Reported measurements

- ZnTe (F-43m, sphalerite): piezoelectric coefficient e14 (measured) 0.027 C/m²
- GaAs (F-43m, zincblende, 300 K): piezoelectric coefficient e14 (measured) 0.16 C/m²
- Bi12GeO20 (cubic): piezoelectric coefficient e14 (measured) 0.99 C/m²